{"formula": "Be", "source": "experimental", "transverse speed of sound [km/s]": 8.9}
{"formula": "KAl3Si3O10(OH)2 (muscovite, displacement along [001], along [010])", "source": "experimental", "transverse speed of sound [km/s]": 2.06}
{"formula": "Fe2SiO4 (Pnma, fayalite, Voigt-Reuss-Hill average, 298 K)", "source": "experimental", "transverse speed of sound [km/s]": 3.49}
{"formula": "Cu (isotropic medium value, 298 K)", "source": "experimental", "transverse speed of sound [km/s]": 2.31}
{"formula": "Sn (298 K)", "source": "experimental", "transverse speed of sound [km/s]": 1.67}
{"formula": "KAl3Si3O10(OH)2 (muscovite, fastest shear wave, along [010])", "source": "experimental", "transverse speed of sound [km/s]": 5.01}
{"formula": "Mg2SiO4 (forsterite, isotropic average from elastic moduli, 298 K)", "source": "experimental", "transverse speed of sound [km/s]": 5}
{"formula": "InP", "source": "experimental", "transverse speed of sound [km/s]": 3.08}
{"formula": "SiO2 (amorphous, vitreous)", "source": "experimental", "transverse speed of sound [km/s]": 3.76}
{"formula": "GaAs (F-43m, zincblende, along [100])", "source": "experimental", "transverse speed of sound [km/s]": 3.35}
{"formula": "PbCl2 (orthorhombic, isotropic Hill average from single-crystal constants, 298 K)", "source": "experimental", "transverse speed of sound [km/s]": 1.323}
{"formula": "PbF2 (Fm-3m, fluorite, Hill average of single-crystal elastic constants, 300 K)", "source": "experimental", "transverse speed of sound [km/s]": 1.717}
{"formula": "BeO (298 K)", "source": "experimental", "transverse speed of sound [km/s]": 7.41}
{"formula": "Y3Fe5O12 (Ia-3d, garnet, Hill average of single-crystal elastic constants, 293 K)", "source": "experimental", "transverse speed of sound [km/s]": 3.886}
{"formula": "Mg3Al2(SiO4)3 (Ia-3d, pyrope garnet)", "source": "experimental", "transverse speed of sound [km/s]": 5.02}
{"formula": "(Mn0.04Fe0.77Mg0.12Ca0.08)3Al2Si3O12 (Ia-3d, garnet, displacement along [001], along [110])", "source": "experimental", "transverse speed of sound [km/s]": 4.5}